Laboratory data

When Nb0.55Rh0.45 (amorphous, elastic) is measured, the Debye temperature is 273 K.
Researchers measured Cu (Fm-3m, fcc, calorimetric, 0 K) and found that its Debye temperature is 342 K.
When ZnO (effective value used for Mössbauer second-order Doppler shift) is measured, the Debye temperature is 317 K.
Researchers measured K (Bloch-Grüneisen fit, high-temperature value (theta/3 to theta), resistivity) and found that its Debye temperature is 110 K.
Researchers measured B (from measurements near half the Debye temperature) and found that its Debye temperature is 1220 K.
When Ga is measured, the Debye temperature is 325 K.
Researchers measured NaCl (elastic) and found that its Debye temperature is 321.9 K.
Researchers measured NaCl (calorimetric) and found that its Debye temperature is 308 K.